| formula | monoclinic angle β [°], experimental |
|---|---|
| CaFeSi2O6 (hedenbergite, 298 K) | 105 |
| CuAgGeSe3 (powder, monoclinic, 298 K) | 108 |
| W18O49 (γ) | 115 |
| Pr2LiGe6 (powder, La2AlGe6 type, mS36) | 102 |
| CaHPO4(H2O)2 (brushite) | 118 |
| Na2Mg2Fe(AsO4)3 (badalovite, natural crystal, minor Ca, Al and Zn substitution) | 113 |
| Fe8Ge3O18 | 102 |
| NaCuSO4F (monoclinic) | 111 |
| Cs2Hg2USe5 (monoclinic, 153 K) | 102 |
| Cs3GaAs2 (monoclinic) | 99 |
| Cs2AlP3O10 (monoclinic) | 95 |
| KMg3AlSi3O10F2 (fluorophlogopite, 973 K) | 100 |